Laboratory data

Experiments find that K3Co(CN)6 has a density of 1.9 g/cm³.
Experiment gives BeAlSiO4(OH) (P21/c, euclase, calculated from X-ray cell) a density of 3.1 g/cm³.
Experiment gives MgSO4KCl(H2O)3 (kainite) a density of 2.1 g/cm³.
Experiment gives Pr (hexagonal close packed, 293 K) a density of 6.8 g/cm³.
Experiment gives CdI2 a density of 5.6 g/cm³.
Experiments find that Pb3GeAl10O20 (C2/m, directly measured density) has a density of 5.3 g/cm³.
Experiments find that YAs (cubic) has a density of 5.6 g/cm³.
Experiments find that PuF3 has a density of 9.3 g/cm³.
Experiments find that Gd2O3 (C2/m, monoclinic) has a density of 8.3 g/cm³.
Experiments find that Na2Fe5Si8O22(OH)2 (riebeckite, specific gravity of mineral) has a density of 3.4 g/cm³.
Experiment gives Mg (P63/mmc, hcp, 99.9% purity, mean value, 293 K) a density of 1.7 g/cm³.
Experiment gives Sn (I41/amd, β (white), 299 K) a density of 7.3 g/cm³.
Experiment gives Ba3(VO4)2 a density of 5.1 g/cm³.
Experiment gives Li2NH (Fm-3m, anti-fluorite) a density of 1.5 g/cm³.
Experiments find that (NH4)2Co(SO4)2(H2O)6 (monoclinic) has a density of 1.9 g/cm³.
Experiments find that Cu (technical-grade copper) has a density of 8.9 g/cm³.
Experiments find that InS (orthorhombic) has a density of 5.2 g/cm³.
Experiment gives CuEr3SiS7 (hexagonal, calculated from X-ray cell) a density of 5.8 g/cm³.
Experiments find that Cs2LiYBr6 (Ce-doped scintillator, 6Li-enriched) has a density of 4.1 g/cm³.
Experiment gives Mn2SiO4 (Pnma, olivine, 298 K) a density of 4.1 g/cm³.
Experiment gives Ca10(PO4)6(OH)2 (P63/m, hydroxyapatite) a density of 3.2 g/cm³.
Experiment gives K2CrO4 (293 K) a density of 2.7 g/cm³.
Experiments find that Y3Al5O12 (Ce-activated, 298 K) has a density of 4.6 g/cm³.
Experiment gives CaTiSiO5 (titanite, specific gravity, natural gem) a density of 3.5 g/cm³.